Values from experiment

- PbTe (Tl-doped, maximum, p-type): superconducting temperature (measured) 1.4 K
- EuBa2Cu3O7 (nominal O7): superconducting temperature (measured) 90 K
- La0.1Ce0.3Pr0.1Nd0.2Sm0.3OBiS2 (LaOBiS2 type): superconducting temperature (measured) 4.6 K
- Re3Si5Y2 (Fe3Sc2Si5 type): superconducting temperature (measured) 1.76 K
- Nb3Au (Pm-3n, A15): superconducting temperature (measured) 10.6 K
- TmBa2Cu3O6.4 (small superconducting volume fraction): superconducting temperature (measured) 23 K
- Tl2Ba2Ca2Cu3O10 (nominal composition): superconducting temperature (measured) 122 K
- Cu1.2Mo6S8 (metastable quenched composition, low-temperature modification): superconducting temperature (measured) 5.6 K
- Rh17S15 (Pd17Se15 type): superconducting temperature (measured) 5.8 K
- YBa2Cu3O7 (nominal, oxygen content at most 7.0): superconducting temperature (measured) 93 K
- W: superconducting temperature (measured) 0.016 K
- Ho(Rh0.3Ir0.7)4B4: superconducting temperature (measured) 1.6 K